Experiment gives Zn4Si2O7(OH)2(H2O) (hemimorphite, single observed shear mode, near a-b plane; along = direction cosines, along [-0.22,-0.975,0.024], 298 K) a transverse speed of sound of 2663 m/s.
Experiments find that Ni (isotropic, derived from tabulated elastic moduli) has a transverse speed of sound of 3078 m/s.
Experiments find that TiO2 (P42/mnm, rutile, polarised [001], from elastic constants and density, along [100]) has a transverse speed of sound of 5424 m/s.
Experiment gives KAlSi3O8 (microcline, isotropic average, natural mineral) a transverse speed of sound of 3260 m/s.